Q: What activation energy of ionic conduction has been measured for RbAg4I5 (P4132, for Ag)?
A: 0.07 eV.

Q: What activation energy of ionic conduction has been measured for Li7La3Ta2O13 (for Li)?
A: 0.4 eV.